composition	linear thermal expansion coefficient (lab-measured) [10⁻⁶/K]
Al2O3 (ceramic)	7.2
HoZn2 (along a, 293 to 1100 K)	15.7
Al2O3 (R-3c, ruby, Cr3+-doped laser crystal, along a)	6.65
CdS (P63mc, wurtzite, in the basal plane, 298 K)	5
BeO (ceramic, typical value, 1473 K)	9.4
Na (polycrystal, 273 to 290 K)	68.2
Ni3Si (film, average in polycrystalline thin film)	9
KMg3(Si3Al)O10F2 (fluor-phlogopite, mean, above 400 C, along b)	4.8